- Na2Si5O11 (amorphous, glass, self-diffusion, for Na, 473 to 773 K): activation energy of diffusion (measured) 21.3 kcal/mol
- Cu0.5Ni0.5 (film, interdiffusion, composition-modulated Cu/Ni foil, for Cu-Ni): activation energy of diffusion (measured) 64.5 kcal/mol
- ZrSiO4 (zircon, for Pb): activation energy of diffusion (measured) 130 kcal/mol
- Pd0.7Ag0.3 (for T): activation energy of diffusion (measured) 6.2 kcal/mol
- Zn (for Ag, along c, 593 to 688 K): activation energy of diffusion (measured) 26.11 kcal/mol
- Th (polycrystal, β, for V, 1643 to 1938 K): activation energy of diffusion (measured) 31 kcal/mol
- Cr0.51Fe0.49 (polycrystal, for Cr, 1223 to 1593 K): activation energy of diffusion (measured) 70 kcal/mol
- CuZn (β-brass, effective value, ordered, long-range order 0.78-0.92, for Cu, 565 to 654 K): activation energy of diffusion (measured) 36.02 kcal/mol
- KAl11O17 (P63/mmc, beta alumina, for K, 473 to 673 K): activation energy of diffusion (measured) 5.36 kcal/mol
- Fe (Im-3m, polycrystal, α, for W, 973 to 1173 K): activation energy of diffusion (measured) 63.5 kcal/mol
- Se (for S, along c, 333 to 363 K): activation energy of diffusion (measured) 15.6 kcal/mol
- Fe (bcc, interstitial, for C): activation energy of diffusion (measured) 20 kcal/mol
- Li2Si2O5 (amorphous, glass, 33 mol% Li2O, for Li, 563 to 723 K): activation energy of diffusion (measured) 17.9 kcal/mol
- Au (for Au, 1123 to 1323 K): activation energy of diffusion (measured) 42.26 kcal/mol
- Co0.8976Mn0.1024 (polycrystal, for Mn, 1176 to 1421 K): activation energy of diffusion (measured) 62.9 kcal/mol
- SiO2 (quartz, for Li, along c, 573 to 773 K): activation energy of diffusion (measured) 20.5 kcal/mol